Laboratory data

[experimental] SiC (F-43m, 3C, donor, earlier assigned as acceptor, for W): defect level below the conduction band = 0.47 eV
[experimental] InP (electron trap, n-type, LEC-grown, for P vacancy): defect level below the conduction band = 0.45 eV